- Al2O3 (R-3c, ceramic, corundum, 1923 K): Knoop hardness (measured) 80 kgf/mm²
- Ni (polycrystal, 50 g load, as-received rod): Knoop hardness (measured) 106 kgf/mm²